Table 9. Band-gap energy of some solids
Material	Eg (eV)
CeNi2Sn2	0
CeRh3B2	0
CeAl3	0
Ce2Te3	1.2
CeCoIn5	0
CeCu3Al2	0